Another example is CLYB, with a forbidden gap of 5.7 eV.

Lithium tungstate is a wide-gap material. Its forbidden gap is 4.1 eV.

The forbidden gap in Li₂SrSnS₄ amounts to 3.1 eV.

How wide is the forbidden gap in Li₂EuGeS₄? It's 2.54 eV.